Values from experiment

Ca10(SiO4)3(SO4)3Cl1.6F0.4 (P63/m, powder, chlorellestadite) | experimental | unit cell a = 9.62 Å, c = 6.88 Å
LiWVO6 (powder, brannerite-type) | experimental | unit cell a = 9.35 Å, b = 3.67 Å, c = 6.59 Å
Cs2NaEuBr6 (Fm-3m, elpasolite (cubic K2NaAlF6 type)) | experimental | unit cell a = 11.38 Å
In (face-centred tetragonal, 293 K) | experimental | unit cell a = 4.6 Å, c = 4.95 Å
BiPb3 (hP2) | experimental | unit cell a = 3.51 Å
FeCl2(H2O)4 | experimental | unit cell a = 8.52 Å, b = 7.18 Å, c = 5.89 Å
Gd0.15Y0.21Ca0.433Sr0.207MnO3 (300 K) | experimental | unit cell a = 5.35 Å, b = 5.37 Å, c = 7.57 Å
TbNi4B (P6/mmm, 298 K) | experimental | unit cell c = 6.95 Å
ThRh (CrB type) | experimental | unit cell a = 3.87 Å, b = 11.24 Å, c = 4.22 Å
NaAlSi3O8 (albite) | experimental | unit cell a = 8.12 Å, b = 12.76 Å, c = 7.16 Å
In (tetragonal A6, 298 K) | experimental | unit cell a = 4.6 Å, c = 4.95 Å
Ba8Al15Si31 (Pm-3n, type I clathrate) | experimental | unit cell a = 10.63 Å